Reported measurements

As measured, Si1.8Al4.2O4.2N3.8 (ceramic, β-Sialon) is found to have a linear thermal expansion coefficient of 2.4 10⁻⁶/K.
V2GeC (211 MAX phase, along a) was studied experimentally, and its linear thermal expansion coefficient equals 6.9 10⁻⁶/K.